According to lab measurements, Bi4V2O11 (ceramic, combustion-synthesised) has a static permittivity of 63. According to lab measurements, Al2O3 (ceramic, 99% pure, at 1 GHz, 298 K) has a static permittivity of 9.1. In the laboratory, NH4Br (solid, at 700 kHz, 298 K) shows a static permittivity of 7.1. In the laboratory, Nb2O5 (film, reactively sputtered oxide) shows a static permittivity of 39. In the laboratory, Ba3ZnTa2O9 (ceramic, perovskite, 1% Mn added, at 11.4 GHz) shows a static permittivity of 30. According to lab measurements, Pr2O3 (gate dielectric) has a static permittivity of 30. In the laboratory, Ca2Ba3Nb2TiO12 (ceramic, at 3.04 GHz) shows a static permittivity of 75. According to lab measurements, Ba(Zn0.3167Nb0.6333Ga0.025Ta0.025)O3 (ceramic, microwave frequency) has a static permittivity of 38. According to lab measurements, AgCl (at 2 MHz) has a static permittivity of 12.3. According to lab measurements, Ba2La2TiNb2O12 (ceramic, at 6.9 GHz) has a static permittivity of 44.2. In the laboratory, Ba5SrNb4ZrO18 (ceramic, microwave frequency) shows a static permittivity of 37.6. According to lab measurements, GaAs (resistivity 1e7 ohm cm) has a static permittivity of 12.3. According to lab measurements, Ba3La2Ti2NbTaO15 (ceramic, at microwave frequencies) has a static permittivity of 46.5. According to lab measurements, NdGaO3 (perovskite, at microwave frequency) has a static permittivity of 22. According to lab measurements, Bi0.7Pb0.3Fe0.7Ti0.3O3 (ceramic, composition at morphotropic phase boundary, undoped, 298 K) has a static permittivity of 330. According to lab measurements, Ba2NaNb5O15 (free (constant stress), along c, 303 K) has a static permittivity of 51. In the laboratory, HgTe (F-43m, zincblende, 300 K) shows a static permittivity of 21. According to lab measurements, Yb2BaZnO5 (ceramic, microwave frequency) has a static permittivity of 9.1. In the laboratory, KB5O8(H2O)4 (orthorhombic, eps22, clamped, along b) shows a static permittivity of 4.6. In the laboratory, Ta2O5 (approximate value) shows a static permittivity of 24. According to lab measurements, ZnO has a static permittivity of 8.7. According to lab measurements, Ba(Mg0.2833Ta0.5667Sn0.15)O3 (ceramic, microwave dielectric ceramic) has a static permittivity of 24. In the laboratory, Zn1.2Ti0.15Zr0.05Fe1.6O4 (α) shows a static permittivity of 41. In the laboratory, SiO (amorphous, film, evaporated film, Al electrodes) shows a static permittivity of 6.